Measured properties

compound & method & activation energy of diffusion [kJ/mol] \\
\hline
Fe0.562Ni0.438 (for Fe, 1173 to 1473 K) & experiment & 255.4 \\
Hf (α, sample contains 2.1% Zr, for Hf, along c, 1493 to 1883 K) & experiment & 370.1 \\
Pb (for Na, 522 to 586 K) & experiment & 118.5 \\
Mo0.945W0.055 (chemical interdiffusion, composition converted from wt%, for W, 2273 to 2773 K) & experiment & 490.7 \\
Al2O3 (R-3c, corundum, for O, along c, 1773 to 1993 K) & experiment & 636 \\
Ni (high-energy term of two-exponential fit, for Ni, 879 to 1673 K) & experiment & 400.3 \\
W (α, chemical diffusion, 3 at.% Ir; non-linear Arrhenius plot, from highest temperatures, for Ir, 1573 to 2383 K) & experiment & 711.8 \\
Ti (chemical diffusion, limit of 0% Mo, for Mo, 1483 to 1873 K) & experiment & 196.9 \\
Fe (Im-3m, α (bcc), for C) & experiment & 88 \\
Ti (Im-3m, β (bcc), for C) & experiment & 94.6 \\
Mo (Im-3m, bcc, self-diffusion, for Mo, 2428 to 2813 K) & experiment & 460 \\
Ta (low hydrogen concentration, for H, 253 to 673 K) & experiment & 13.5 \\
Ni0.99Sn0.01 (polycrystal, chemical interdiffusion, for Sn, 1223 to 1473 K) & experiment & 259 \\
Cr0.143Ni0.857 (polycrystal, for Cr, 1223 to 1473 K) & experiment & 293.6 \\
Ca9NaMg(PO4)7 (merrillite, radiogenic 4He, natural meteoritic sample, for He) & experiment & 147 \\
Co0.406Mn0.2045Ni0.389 (polycrystal, for Co, 1293 to 1433 K) & experiment & 240.7 \\
Mg (polycrystal, for C, 773 to 873 K) & experiment & 52.3 \\
Co0.7Mn0.3 (interdiffusion, for Co-Mn, 1133 to 1423 K) & experiment & 248.2 \\
Co0.798Ni0.202 (for Ni, 1137 to 1261 K) & experiment & 291.8 \\
Cu0.798Sn0.202 (polycrystal, for Sn, 897 to 1003 K) & experiment & 107 \\
Cr2Nb (interdiffusion, 34 at% Nb, for Cr-Nb, 1524 to 1897 K) & experiment & 393.6 \\
Fe (Im-3m, bcc, paramagnetic state, for Fe) & experiment & 261.5 \\
Cu (Fm-3m, A1, representative literature value, for Cu) & experiment & 200 \\
Co0.725Ni0.275 (for Co, 1436 to 1666 K) & experiment & 270.5 \\
Ti (β, interdiffusion at 1.0 at.% Sn, for Sn, 1273 to 1523 K) & experiment & 64.1 \\
Ni0.89W0.11 (chemical interdiffusion, for W, 1273 to 1589 K) & experiment & 306.7 \\
Mn0.005Zr0.995 (polycrystal, for Mn, 1173 to 1473 K) & experiment & 135.7 \\
Tl (hcp, for Tl, in the basal plane) & experiment & 95.8 \\
Zr (β, for Zr, 1373 to 1773 K) & experiment & 126 \\
Cu (electrolytic copper, for H, 543 to 923 K) & experiment & 38.64 \\
Ti (β, low-temperature term of two-exponential fit, for Fe, 1200 to 1900 K) & experiment & 126 \\
Li (for Li, 343 to 443 K) & experiment & 56.5 \\